Reported measurements

K2MoO4 (for Mo-O) by measurement -> bond length 1.8 Å
Mg2SiO4 (Fd-3m, spinel, tetrahedral site, for Si-O) by measurement -> bond length 1.7 Å